KH2PO4 (I-42d, tetragonal) by measurement -> unit cell a = 7.43 Å, c = 6.97 Å
K2(VO)(P2O7) (P4bm) by measurement -> unit cell a = 8.28 Å, c = 5.42 Å
Cu2MnIn (Fm-3m, L21, 298 K) by measurement -> unit cell a = 6.21 Å
Os (hcp, 298 K) by measurement -> unit cell a = 2.73 Å, c = 4.31 Å
DyRu4B4 (I41/acd, LuRu4B4 type) by measurement -> unit cell a = 7.45 Å, c = 14.98 Å
LiBH4 (orthorhombic, 298 K) by measurement -> unit cell a = 7.18 Å, b = 4.44 Å, c = 6.8 Å
U2Al10Cu7 (R-3m, Th2Zn17 type) by measurement -> unit cell a = 8.75 Å, c = 12.8 Å
Li (P63/mmc, hcp, low-temperature phase, below -193 C) by measurement -> unit cell a = 3.11 Å